Experimental results

Researchers measured Fe0.73Al0.27 (K1, ordered, 298 K) and found that its magnetic anisotropy constant is -0.012 MJ/m³. Researchers measured Ni and found that its magnetic anisotropy constant is -0.0059 MJ/m³. When NiMnSb (cubic, 298 K) is measured, the magnetic anisotropy constant is 0.013 MJ/m³. When BaFe12O19 (P63/mmc, magnetoplumbite, 293 K) is measured, the magnetic anisotropy constant is 0.31 MJ/m³.